Experimental results

Ca3Al6Si18O48(H2O)18 (epistilbite) | measured | unit cell a = 9.08 Å, b = 17.74 Å, c = 10.25 Å
CuAlSe2 (I-42d, chalcopyrite, 298 K) | measured | unit cell a = 5.61 Å, c = 10.92 Å
SrI2(H2O)6 (P321) | measured | unit cell a = 8.604 Å, c = 4.268 Å
La0.65Sr0.35MnO3 (perovskite, pseudocubic) | measured | unit cell a = 3.875 Å